{"formula": "SiC (P63mc, 6H)", "source": "experimental", "electron mobility [cm²/(V s)]": 380}
{"formula": "GaN (film, on 6H-SiC with AlN nucleation layer, 298 K)", "source": "experimental", "electron mobility [cm²/(V s)]": 876}
{"formula": "InP (film, 3e+14 carriers per cm³, n-type, MOVPE from TBP, Hall, 77 K)", "source": "experimental", "electron mobility [cm²/(V s)]": 51000}
{"formula": "Nb2O5", "source": "experimental", "electron mobility [cm²/(V s)]": 0.2}
{"formula": "GaN (film, 4e+17 carriers per cm³, unintentionally doped n-type, 1 um thick MOCVD film, Hall)", "source": "experimental", "electron mobility [cm²/(V s)]": 130}
{"formula": "Si (film, n-type polycrystalline film, Sn prelayer, grains up to 1 um, after hydrogenation, Hall, 300 K)", "source": "experimental", "electron mobility [cm²/(V s)]": 140}
{"formula": "SnO2 (film, 6e+20 carriers per cm³, Sb-doped, vapour-reaction film, Hall)", "source": "experimental", "electron mobility [cm²/(V s)]": 14}
{"formula": "As2S3 (approximate, 298 K)", "source": "experimental", "electron mobility [cm²/(V s)]": 1}
{"formula": "InSb (film, approximate, 3.6 um film, dislocation scattering, 77 K)", "source": "experimental", "electron mobility [cm²/(V s)]": 80000}
{"formula": "PbSe (Fm-3m, NaCl type, limited by polar optical scattering)", "source": "experimental", "electron mobility [cm²/(V s)]": 1000}
{"formula": "SiC (P63mc, film, 1e+16 carriers per cm³, 4H, n-type epitaxial layer, along c, Hall, 300 K)", "source": "experimental", "electron mobility [cm²/(V s)]": 950}
{"formula": "InSb (8.1e+18 carriers per cm³, n-type, doped with Sn by slow-neutron irradiation, unannealed, Hall)", "source": "experimental", "electron mobility [cm²/(V s)]": 2500}
{"formula": "AgBr (photoelectrons, microscopic mobility, 298 K)", "source": "experimental", "electron mobility [cm²/(V s)]": 60}
{"formula": "InSb (sphalerite, 298 K)", "source": "experimental", "electron mobility [cm²/(V s)]": 78000}
{"formula": "GaAs (semi-insulating, bulk VGF wafer, Hall, 298 K)", "source": "experimental", "electron mobility [cm²/(V s)]": 6285}
{"formula": "AlSb (highest value measured, 298 K)", "source": "experimental", "electron mobility [cm²/(V s)]": 200}
{"formula": "CdSnAs2 (298 K)", "source": "experimental", "electron mobility [cm²/(V s)]": 10000}
{"formula": "V2O3 (corundum, metallic phase, n-type Hall coefficient, Hall, 300 K)", "source": "experimental", "electron mobility [cm²/(V s)]": 0.6}
{"formula": "ZnO (P63mc, film, 1.5e+18 carriers per cm³, wurtzite, MBE film on c-sapphire, no buffer, n-type, Hall)", "source": "experimental", "electron mobility [cm²/(V s)]": 39}
{"formula": "ZnO (film, 1.7e+19 carriers per cm³, undoped, ALD film on glass, Hall, 298 K)", "source": "experimental", "electron mobility [cm²/(V s)]": 17.73}
{"formula": "V2O5 (300 K)", "source": "experimental", "electron mobility [cm²/(V s)]": 0.1}
{"formula": "CuInSe2 (maximum reported, approximate, 298 K)", "source": "experimental", "electron mobility [cm²/(V s)]": 1000}
{"formula": "Ga2O3 (C2/m, β, maximum experimental value, n-type, Hall, 298 K)", "source": "experimental", "electron mobility [cm²/(V s)]": 172}
{"formula": "SiC (F-43m, 1e+16 carriers per cm³, 3C, n-type, Hall, 300 K)", "source": "experimental", "electron mobility [cm²/(V s)]": 980}
{"formula": "CoSb3 (Im-3, 1e+18 carriers per cm³, skutterudite, n-type, 298 K)", "source": "experimental", "electron mobility [cm²/(V s)]": 200}
{"formula": "FeSi2 (5e+18 carriers per cm³, β, n-type, grown from Zn solvent, undoped source, along [011], Hall, 300 K)", "source": "experimental", "electron mobility [cm²/(V s)]": 9}
{"formula": "Fe2O3 (R-3c, 1e+19 carriers per cm³, hematite, n-type, Zr-doped, carrier density approximate)", "source": "experimental", "electron mobility [cm²/(V s)]": 0.1}
{"formula": "SrTi0.8Nb0.2O3 (ceramic, grain size about 20 um, approximate value, Hall, 300 K)", "source": "experimental", "electron mobility [cm²/(V s)]": 3}
{"formula": "Ge0.07GaN (P63mc, film, 3.2e+15 carriers per cm³, wurtzite, n-type, polycrystalline, sputtered at 90 W, nominal composition, Hall)", "source": "experimental", "electron mobility [cm²/(V s)]": 25}
{"formula": "GaSb (cubic, 300 K)", "source": "experimental", "electron mobility [cm²/(V s)]": 3000}
{"formula": "GaAs (low doping, 300 K)", "source": "experimental", "electron mobility [cm²/(V s)]": 8800}
{"formula": "C (film, diamond, n-type, heavily P-doped 3e19 cm-3, maximum value, Hall, 500 K)", "source": "experimental", "electron mobility [cm²/(V s)]": 25}